The bandgap in In0.7Ga0.3As amounts to approximately 0.58 eV.

Ga0.25Al0.75As has a 2.0 eV bandgap.